Laboratory data

compound, source, superconducting temperature [K]
Am (dhcp), lab-measured, 0.8